Values from experiment

- Tl2VF5(H2O) (cubic): unit cell (lab-measured) a = 8.45 Å
- Ti2Be17 (R-3m, α, Nb2Be17 type): unit cell (lab-measured) c = 10.74 Å
- Ru (hcp, 298 K): unit cell (lab-measured) a = 2.704 Å, c = 4.282 Å
- AgAlGe4S10: unit cell (lab-measured) a = 6.798 Å, b = 38.416 Å, c = 6.812 Å
- CaHPO4 (triclinic): unit cell (lab-measured) a = 6.91 Å, b = 6.627 Å, c = 6.998 Å
- ErMg (Pm-3m, CsCl type, 298 K): unit cell (lab-measured) a = 3.758 Å
- LaIr2Ge2 (P4/nmm, CaBe2Ge2 type): unit cell (lab-measured) a = 4.273 Å, c = 10.134 Å
- LaRuSn3 (LaRuSn3 type): unit cell (lab-measured) a = 9.773 Å